compound & method & Vickers hardness [GPa] \\
\hline
Al2O3 (ceramic) & experiment & 17.5 \\